Reported measurements

Experiments find that Cu10.4Bi12.6S24 (cuprobismutite) has a monoclinic angle β of 100.2 °.
Experiments find that Cr5Te6 (powder, I2/m setting, 4.2 K) has a monoclinic angle β of 91.17 °.
Experiments find that V0.98Re0.02O2 (powder, M1 (monoclinic, MoO2 type), 295 K) has a monoclinic angle β of 122.51 °.
Experiments find that KGaGe3O8 (high sanidine, 298 K) has a monoclinic angle β of 115.99 °.
Experiment gives CaAl2Si4O12(H2O)3 (laumontite (leonhardite), partially dehydrated, 12 H2O per cell) a monoclinic angle β of 112.1 °.
Experiments find that Ca2SiO4 (belite β) has a monoclinic angle β of 94.58 °.
Experiment gives Zn(NH3)2(NH2)Br a monoclinic angle β of 93.475 °.
Experiments find that K5Eu2FSi4O13 has a monoclinic angle β of 92.248 °.
Experiments find that Ho2Rh3Ge5 (Lu2Co3Si5 type) has a monoclinic angle β of 91.73 °.
Experiment gives BaZnFeF7 (high-temperature BaZnFeF7 type) a monoclinic angle β of 92.8 °.
Experiment gives Pb2Cu(AsO4)(MoO4)(OH) (molybdofornacite) a monoclinic angle β of 109.17 °.
Experiments find that CePO4 (monazite, P21/n setting) has a monoclinic angle β of 104 °.
Experiment gives Al3Co (Z-Al3Co (monoclinic)) a monoclinic angle β of 107.97 °.
Experiments find that Cu1.97S (djurleite) has a monoclinic angle β of 90.13 °.
Experiment gives Li2CoSnS4 (monoclinic) a monoclinic angle β of 89.988 °.
Experiment gives Li2PtF6 (Na2SnF6 type) a monoclinic angle β of 117 °.